Reported measurements

## Na2KSb (p-type photocathode)
Experimental results
band gap: 1.0 eV

## In0.02Ga0.98N (film, n-type, Si-doped, photoluminescence peak, 298 K)
Experimental results
band gap: 3.3 eV

## Al0.53In0.47P (film, indirect, Xc-Γv, PL peak energy, disordered alloy, photoluminescence, 12 K)
Experimental results
band gap: 2.35 eV

## Cu2O (direct)
Experimental results
band gap: 1.95 eV

## P (black, 0 K)
Experimental results
band gap: 0.33 eV

## GaAs (F-43m, zincblende, 4 K)
Experimental results
band gap: 1.52 eV

## Si (0 K value from Varshni fit, 0 K)
Experimental results
band gap: 1.17 eV

## RbBa2GeS4Cl (monoclinic)
Experimental results
band gap: 3.43 eV

## GaN (P63mc, wurtzite, direct, optical absorption, 298 K)
Experimental results
band gap: 3.39 eV

## Y2O3
Experimental results
band gap: 6.1 eV

## Si (approximate)
Experimental results
band gap: 1.1 eV

## Ho2S3 (monoclinic)
Experimental results
band gap: 2.58 eV

## WO3 (P21/c, powder, monoclinic I (γ-WO3), sheet-like crystals, mainly {002} facets)
Experimental results
band gap: 2.79 eV

## Cu2MgSiS4 (orthorhombic)
Experimental results
band gap: 3.2 eV

## C (Fd-3m, diamond, approximate value)
Experimental results
band gap: 5.4 eV

## AgInTe2
Experimental results
band gap: 0.96 eV

## CdSe (n-type electrode)
Experimental results
band gap: 1.7 eV

## CdCr2Se4 (Fd-3m, spinel, approximate, 298 K)
Experimental results
band gap: 1.3 eV

## As2S3 (indirect, optical absorption)
Experimental results
band gap: 2.5 eV

## WO3 (film, electronic gap at the surface, polycrystalline film, UPS/IPES)
Experimental results
band gap: 3.28 eV

## GaSb (0 K value from Varshni fit to temperature dependence, 0 K)
Experimental results
band gap: 0.81 eV

## CdSe (film, hexagonal, electrodeposited polycrystalline film, nanosphere morphology)
Experimental results
band gap: 1.81 eV

## Ga0.27In0.73P0.40As0.60 (F-43m, zincblende, direct, 300 K)
Experimental results
band gap: 0.95 eV

## In2O3 (Ia-3, cubic bixbyite, indirect)
Experimental results
band gap: 2.9 eV